By experiment, one obtains for AlF3 (film, at 200 nm) a refractive index of 1.4.
Measurements on (NH4)2SO4 (Pnma, at 589 nm, mascagnite, middle principal value) yield a refractive index of 1.5.
By experiment, one obtains for FeSiO3 (at 589 nm, orthoferrosilite, middle principal value) a refractive index of 1.8.
Measurements on CoO (at 589 nm) yield a refractive index of 2.3.